formula & method & refractive index \\
\hline
WO3 (at 2000 nm, thin-film databook value) & experiment & 2 \\
MgPt(CN)4(H2O)7 (at 589 nm, greatest principal value) & experiment & 1.91 \\
Al2O3 (at 3000 nm) & experiment & 1.7077 \\
Ag3AsS3 (R3c, at 632.8 nm, proustite, along c, 293 K) & experiment & 2.7391 \\
ZnAl2O4 (Fd-3m, at 589 nm, gahnite (spinel), synthetic, blue) & experiment & 1.805 \\
KBF4 (at 589 nm, least principal value, 298 K) & experiment & 1.3239 \\
Ca5(PO4)3F (at 1040 nm, Yb-doped, along c) & experiment & 1.6204 \\
Ca5(PO4)3Cl (at 589 nm, chlorapatite, in the basal plane) & experiment & 1.667 \\
K2Si2O5(H2O) (at 589 nm, middle principal value) & experiment & 1.5 \\
NaAlSi2O6 (polycrystal, at 589 nm, jadeite, approximate gemmological reading) & experiment & 1.65 \\
KCl (at 23000 nm) & experiment & 1.36 \\
Fe2(SO4)3(H2O)11 (P-1, at 589 nm, quenstedtite, greatest principal value) & experiment & 1.594 \\
Sr3PuCl9 (at 589 nm) & experiment & 1.77 \\
Na2CO3 (C2/m, at 589 nm, natrite, middle principal value) & experiment & 1.535 \\
SiC (at 10600 nm) & experiment & 0.0593 \\
SiC (P63mc, at 498 nm, 4H) & experiment & 2.698 \\